Fe2TiO5 (Cmcm, pseudobrookite) by measurement -> band gap 2.3 eV
Y6Ge2.5S14 (hexagonal) by measurement -> band gap 1.71 eV